[experimental] Ca3Li0.25Nb1.75Ga3O12 (Ia-3d, garnet, fiber crystal, melt composition): unit cell = a = 12.54 Å
[experimental] O2BF4 (orthorhombic): unit cell = a = 8.78 Å, b = 5.58 Å, c = 7.04 Å
[experimental] Th (α, fcc): unit cell = a = 5.09 Å
[experimental] NbCr2 (Fd-3m, MgCu2 type): unit cell = a = 6.95 Å
[experimental] ZrH1.66 (face-centred cubic): unit cell = a = 4.78 Å
[experimental] WO2: unit cell = a = 5.58 Å, b = 4.9 Å, c = 5.66 Å
[experimental] Au (Fm-3m, fcc, not marked as room temperature, probably low temperature): unit cell = a = 4.07 Å
[experimental] Pb3MgNb2O9 (perovskite, pseudocubic cell, bulk): unit cell = a = 4.04 Å
[experimental] KAlSi2O6 (tetragonal): unit cell = a = 13.12 Å, c = 13.79 Å
[experimental] LaMnO3 (monoclinic perovskite, monoclinic cell): unit cell = a = 7.96 Å, b = 7.7 Å, c = 7.96 Å
[experimental] Cu2FeGeSe4 (tetragonal): unit cell = c = 11.07 Å
[experimental] Al2PO4(OH)3 (augelite): unit cell = a = 13.12 Å
[experimental] Lu2Co17 (hexagonal): unit cell = a = 8.25 Å, c = 8.09 Å
[experimental] PuCoGa5 (P4/mmm, HoCoGa5 type): unit cell = a = 4.24 Å, c = 6.79 Å
[experimental] FePt (P4/mmm, L1_0): unit cell = c = 3.73 Å
[experimental] In2Se3 (β (hR5), 523 K): unit cell = a = 4.05 Å
[experimental] Mg1.2Fe1.6Sn0.2O4 (Fd-3m, spinel, quenched from 900 C): unit cell = a = 8.42 Å
[experimental] Tm5Co6Sn18 (I41/acd, Sn1-xErxEr4Rh6Sn18 type): unit cell = a = 13.52 Å, c = 26.98 Å
[experimental] Ag1.55Cu0.45S (jalpaite (form III, tetragonal), 298 K): unit cell = a = 8.67 Å, c = 11.76 Å
[experimental] TbNi2B2C (I4/mmm, 298 K): unit cell = c = 10.44 Å
[experimental] Ge5Sb2Te8 (Fm-3m, rock-salt type, cubic, quenched, metastable, disordered cation vacancies): unit cell = a = 5.98 Å
[experimental] Sn3P4 (P4Sn3 type): unit cell = c = 28.39 Å
[experimental] EuCl2 (powder, PbCl2 type, Pbnm setting, 298 K): unit cell = a = 8.96 Å
[experimental] PtGa2 (cubic): unit cell = a = 5.92 Å